[lab-measured] Hg0.8Mn0.2Ba2CuO4.2 (powder, 1201): unit cell = a = 3.89 Å, c = 9.343 Å
[lab-measured] DyCo3B2 (P6/mmm, 298 K): unit cell = a = 5.031 Å
[lab-measured] HgS (F-43m, zinc blende): unit cell = a = 5.86 Å
[lab-measured] TmTe0.7Se0.3 (film, polycrystalline film): unit cell = a = 6.15 Å
[lab-measured] TaBr5 (orthorhombic): unit cell = a = 6.125 Å
[lab-measured] Pb14.6Sb14.4O0.2S36 (chovanite, monoclinic): unit cell = b = 4.11 Å
[lab-measured] UO3 (triclinic): unit cell = a = 4.002 Å, b = 3.841 Å, c = 4.165 Å
[lab-measured] URe2 (P63/mmc, C14, high-temperature form, above 180 C): unit cell = a = 5.405 Å
[lab-measured] CaAl2Si2O8(H2O)4 (gismondine): unit cell = c = 9.832 Å
[lab-measured] (Li(NH3)4)4Sn4(NH3)4: unit cell = a = 16.272 Å, b = 10.59 Å, c = 20.699 Å
[lab-measured] KNdP4O12 (monoclinic): unit cell = a = 7.266 Å, b = 8.436 Å, c = 8.007 Å
[lab-measured] Na2CaMg7(PO4)6 (chladniite): unit cell = a = 14.967 Å, c = 42.595 Å
[lab-measured] Sr2Sb (I4/mmm): unit cell = a = 5 Å, c = 17.41 Å
[lab-measured] Se (hexagonal (A8)): unit cell = a = 4.33 Å
[lab-measured] Ta3O7F (orthorhombic, U3O8 type): unit cell = a = 6.478 Å, b = 10.496 Å, c = 3.907 Å
[lab-measured] Ce3Br(SiS4)2 (monoclinic): unit cell = c = 10.922 Å
[lab-measured] Li3ZrS3 (cell with a doubled relative to the MX3 parent): unit cell = a = 11.2 Å
[lab-measured] Cu2HgI4 (F-43m, cubic B3, high-temperature form, above 70 C): unit cell = a = 6.115 Å
[lab-measured] CsCu4S3 (P4/mmm): unit cell = a = 3.975 Å, c = 9.689 Å
[lab-measured] EuF3 (P-3c1, hexagonal LaF3 type, high-temperature modification): unit cell = c = 7.26 Å
[lab-measured] NbSe2 (2s): unit cell = a = 3.442 Å, c = 12.54 Å
[lab-measured] Fe21Mo2C6 (Fm-3m, Cr23C6 type, approximate composition): unit cell = a = 10.63 Å
[lab-measured] Cu2Pb5(SO4)3(CO3)(OH)6 (caledonite): unit cell = a = 7.15 Å, b = 20.1 Å, c = 6.56 Å
[lab-measured] K2PtF6 (powder, hexagonal): unit cell = a = 5.76 Å, c = 4.64 Å